Laboratory data

formula & method & formation enthalpy [kJ/mol] \\
\hline
Na2B8O13 (monoclinic, 298 K) & experiment & -5902.8 \\
NiS2 (298 K) & experiment & -133.89 \\
BeSO4 (α, tetragonal, 298 K) & experiment & -1194.5 \\
AuCd & experiment & -32.6 \\
TiC (face-centred cubic, 298 K) & experiment & -183 \\
BeF2 (quartz, 298 K) & experiment & -1026.8 \\
Co3O4 (spinel, 298 K) & experiment & -891.2 \\
CdS (P63mc, greenockite, 298.15 K) & experiment & -149.6 \\